Measured properties

| formula | saturation magnetisation [T], lab-measured |
|---|---|
| Mn3Ga (Fm-3m, film, cubic D0_3, on V-buffered MgO, possible atomic disorder, 300 K) | 0.113 |
| Ni (298 K) | 0.6165 |
| Fe2O3 (maghemite (γ), inverse spinel) | 0.522 |
| Co58Fe5Ni10Si16B11 (amorphous) | 0.53 |